UPt3 (P63/mmc, hexagonal, 300 K) by measurement -> elastic constant C33 289.1 GPa
SiO2 (β-quartz, 873 K) by measurement -> elastic constant C33 107 GPa